Er₂Fe₃Si₅ is a metal (Eg = 0 eV). Silicon (Si) exhibits a gap of approximately 1.12 eV.